Reported measurements

| compound | magnetic anisotropy constant [MJ/m³], measured |
|---|---|
| Mn4N (film, uniaxial, perpendicular easy axis, 10 nm epitaxial film on SrTiO3) | 0.11 |
| Ni0.774Cu0.226 (K1, 298 K) | -0.0005 |
| SrFe12O19 (P63/mmc, magnetoplumbite, uniaxial Ku) | 0.35 |
| FePt (P4/mmm, L1_0) | 7 |
| Y3Fe4.97Co0.03O12 (Ia-3d, garnet, 293 K) | 0.001463 |
| Bi3Fe5O12 (film, garnet, cubic K1, epitaxial (001) film on GSGG) | -0.00036 |
| Ni0.58Mn0.17Fe2.25O4 (298 K) | -0.0047 |
| Ni (bulk) | -0.0052 |
| MgFe2O4 (Fd-3m, spinel, K1, 300 K) | -0.00375 |
| Fe (K1, cubic, easy axis along cube edges) | 0.045 |
| Ni49.2Mn23.7Ga18.0Fe4.3Cu4.7 (polycrystal, martensite, effective anisotropy of textured polycrystal, below single-crystal value, 10 K) | 0.16 |
| Ni (fcc, 298 K) | -0.005 |
| Fe3O4 (magnetite, K1, synthetic crystal, 298 K) | -0.0127 |
| Mn0.98Fe1.86O4 (cubic ferrite, 77 K) | -0.024 |
| Fe0.6Ni0.4 (P4/mmm, film, L1_0, uniaxial Ku, perpendicular, shape anisotropy corrected, partially ordered epitaxial film) | 0.93 |
| Co0.0372Mn0.647Fe2.31O4 (290 K) | 0.01181 |
| Fe0.1Ni0.9 (573 K) | 0 |